According to lab measurements, Au0.12Zr0.88 (P63/mmc, A3) has a superconducting temperature of 2.74 K.
In the laboratory, Nb3Ge (Pm-3n, A15, sharply quenched with excess Ge, near stoichiometric, approximate) shows a superconducting temperature of 17 K.
In the laboratory, Hg (solid) shows a superconducting temperature of 4.2 K.
In the laboratory, Tl2Ba2CuO6 (oxygen content 6-delta, delta not stated; Tc varies with oxygen content) shows a superconducting temperature of 25 K.
In the laboratory, Ru2Th (Fd-3m, C15) shows a superconducting temperature of 3.56 K.
According to lab measurements, Fe0.05Ni0.05Zr0.90 (approximate) has a superconducting temperature of 3.9 K.
In the laboratory, Bi1.7Pb0.3Sr2CaCu2O8 (onset; oxygen content 8+y) shows a superconducting temperature of 82 K.
According to lab measurements, NbC0.3N0.7 (Fm-3m, rocksalt, approximate, 1% vacancies) has a superconducting temperature of 18 K.
According to lab measurements, GdBa2Cu3O7 (film, zero resistance, c-axis film on (100) SrTiO3) has a superconducting temperature of 93.8 K.
According to lab measurements, Nb3Al0.95Be0.05 (highest reported) has a superconducting temperature of 19.6 K.
According to lab measurements, AlNb3 (highest measured value) has a superconducting temperature of 18.8 K.
According to lab measurements, HfN (Fm-3m, NaCl type) has a superconducting temperature of 8.4 K.
According to lab measurements, Ta (cubic, zero magnetic field) has a superconducting temperature of 4.27 K.
In the laboratory, V10Nb66Zr14Mo6Re4 (bcc) shows a superconducting temperature of 4.5 K.
According to lab measurements, Sr0.5Na0.5Fe2As2 has a superconducting temperature of 35 K.
According to lab measurements, Mo2GaC has a superconducting temperature of 4.1 K.
According to lab measurements, Se2Ta has a superconducting temperature of 0.2 K.
In the laboratory, LaRu4Sb12 (Im-3, filled skutterudite) shows a superconducting temperature of 2.8 K.
In the laboratory, Hg (solid, isotope 204Hg) shows a superconducting temperature of 4.126 K.
According to lab measurements, FeTe0.61Se0.39 (approximate value) has a superconducting temperature of 14 K.
According to lab measurements, PtBi has a superconducting temperature of 1.24 K.
In the laboratory, TiO1.06 (Fm-3m, NaCl type) shows a superconducting temperature of 0.94 K.
According to lab measurements, Nb has a superconducting temperature of 9.5 K.
In the laboratory, V3Si (Pm-3n, Cr3Si type, with 0.49 wt.% O and 0.009 wt.% H impurities) shows a superconducting temperature of 14.9 K.